Values from experiment

## Gd (β (bcc), for Gd, 1549 to 1581 K)
Measured results
activation energy of diffusion: 137 kJ/mol

## KCl (for Li, 770 to 1000 K)
Measured results
activation energy of diffusion: 142 kJ/mol

## Cu (fcc, for Cu)
Measured results
activation energy of diffusion: 197 kJ/mol

## NaAlSi3O8 (albite, hydrous conditions, for O, along c)
Measured results
activation energy of diffusion: 89 kJ/mol